| formula | diffusion prefactor D0 [cm²/s], lab-measured |
|---|---|
| Co (polycrystal, ferromagnetic, for Co, 1045 to 1321 K) | 0.5 |
| Sn (tetragonal, for Ag, in the basal plane) | 0.18 |
| Si (for O, 1373 to 1553 K) | 0.091 |
| Au (Fm-3m, fcc, for Au) | 0.09 |
| Co (paramagnetic, for Co) | 0.83 |
| Fe (γ (fcc), for Fe) | 0.18 |
| CdTe (chemical diffusion, after increase of Cd pressure, for Cd, 823 to 1073 K) | 4 |
| Nb (Im-3m, bcc, for C) | 0.004 |
| Co0.6964Ni0.301Si0.0026 (for Co, 1045 to 1172 K) | 1.16 |
| Au (Fm-3m, fcc, for H) | 0.00056 |
| Gd (β (bcc), for Gd, 1549 to 1581 K) | 0.01 |
| Au (for Au, 800 to 1200 K) | 0.03 |
| NaAl11O17 (β-alumina, non-stoichiometric, Na-rich (Na1+xAl11O17+x/2, x = 0.20 to 0.30), for Na, in the basal plane) | 0.00024 |
| Al (for Cu) | 0.25 |
| VC0.87 (for C) | 0.05 |
| TiAl (P4/mmm, L1_0, for Zr) | 64 |